By experiment, one obtains for Ag8GeS6 (congruent) a melting point of 948 °C.
Measurements on K3DyCl6 (β) yield a melting point of 790 °C.
By experiment, one obtains for Fe3Al2(SiO4)3 (almandite garnet, fuses to a glassy mass) a melting point of 1315 °C.
Measurements on Ca2UO4 (tetragonal, incongruent) yield a melting point of 1800 °C.
Measurements on Mo3B2 (incongruent, peritectic, approximate) yield a melting point of 2250 °C.
By experiment, one obtains for K2NiCl4 (incongruent) a melting point of 502 °C.
By experiment, one obtains for Cr2O3 a melting point of 2330 °C.
By experiment, one obtains for MgAl2O4 (ceramic, spinel) a melting point of 2135 °C.
By experiment, one obtains for PbS a melting point of 1140 °C.
By experiment, one obtains for TbB4 (tetragonal) a melting point of 2600 °C.
Measurements on SiO2 (quartz, approximate value) yield a melting point of 1550 °C.
Measurements on S yield a melting point of 119 °C.
By experiment, one obtains for LuAlO3 (Ce-doped scintillator) a melting point of 1960 °C.
Measurements on Os (cph) yield a melting point of 3050 °C.
By experiment, one obtains for SrS a melting point of 2226 °C.
By experiment, one obtains for HfO2 a melting point of 2900 °C.